Measured properties

composition & method & refractive index \\
\hline
Na2SO4(H2O)10 (P21/c, at 589 nm, mirabilite, least principal value) & experiment & 1.4 \\
GaAs (at 1129 nm, 293 K) & experiment & 3.5 \\
K2SO4 (Pnma, at 589 nm, arcanite, orthorhombic, middle principal value, 293 K) & experiment & 1.5 \\
BeAl2O4 (at 589 nm) & experiment & 1.8 \\
NaMg3B3Al6Si6O27(OH)4 (at 589 nm, tourmaline, in the basal plane) & experiment & 1.6 \\
PrSF (tetragonal, PbFCl type, least principal value) & experiment & 2.1 \\
ZnSO4 (at 589 nm, zinkosite) & experiment & 1.7 \\
K8Ca(Si2O5)5 (at 589 nm, middle principal value) & experiment & 1.5 \\
K2SeO4 (at 589 nm, orthorhombic, middle principal value) & experiment & 1.5 \\
(NH4)4Pu(SO4)4(H2O)2 (at 589 nm, least principal value) & experiment & 1.5 \\
PbSe (Fm-3m, rock-salt) & experiment & 4.6 \\
SiO2 (at 589 nm, tridymite, single value) & experiment & 1.5 \\
NaAlSi2O6 (at 589 nm, jadeite, mean index of gem material) & experiment & 1.7 \\
Ca(OH)2 (P-3m1, at 589 nm, portlandite, along c) & experiment & 1.5 \\
ZnAl2O4 (at 589 nm, spinel) & experiment & 1.8 \\
Si (amorphous, film, at 1550 nm, waveguide core) & experiment & 3.5 \\
As (amorphous, at 800 nm) & experiment & 3.4 \\
TiO2 (Pbca, at 607 nm, brookite, least principal value, 298 K) & experiment & 2.6 \\
Ca2Mg5Si8O22(OH)2 (at 589 nm, tremolite, single representative index of anisotropic mineral) & experiment & 1.6 \\
K0.6Li0.36Nb1.04O3.08 (at 633 nm, tetragonal tungsten bronze, in the basal plane, 298 K) & experiment & 2.3 \\
S (at 589 nm, orthorhombic, least principal value) & experiment & 2 \\
Mg4(OH)2(CO3)3(H2O)3 (at 589 nm, hydromagnesite, greatest principal value) & experiment & 1.5 \\
Ca4(CO3)Si6Al6O24 (I4/m, at 589 nm, meionite, in the basal plane) & experiment & 1.6 \\
W (at 633 nm) & experiment & 3.6 \\